Measured properties

TaC0.83 (Fm-3m, B1 (NaCl type)) | experimental | unit cell a = 4.43 Å
NaCN (orthorhombic, low-temperature phase, below 15.3 C) | experimental | unit cell a = 4.77 Å, b = 5.56 Å, c = 3.7 Å
BaGa2GeSe6 (trigonal) | experimental | unit cell c = 9.114 Å
U (α) | experimental | unit cell a = 2.85 Å, b = 5.87 Å
Ca2Bi2O5 (powder) | experimental | unit cell a = 10.107 Å, b = 10.125 Å, c = 10.462 Å
ScF3 (Pm-3m, ReO3 type, 298 K) | experimental | unit cell a = 4.011 Å
NiTi (B19') | experimental | unit cell a = 2.884 Å
Na0.63Nd4.37(SiO4)3O0.74F0.26 (P63/m, apatite) | experimental | unit cell a = 9.553 Å, c = 7.051 Å
CaBe(PO4)F (herderite) | experimental | unit cell b = 7.7 Å, c = 9.82 Å
Co2B (I4/mcm, tetragonal) | experimental | unit cell a = 5.006 Å, c = 4.212 Å
La0.65Ca0.3Ag0.05MnO3 (polycrystal, orthorhombic perovskite, 298 K) | experimental | unit cell a = 5.455 Å, b = 5.474 Å, c = 7.703 Å
HfO2 (monoclinic, 298 K) | experimental | unit cell a = 5.12 Å, b = 5.18 Å, c = 5.25 Å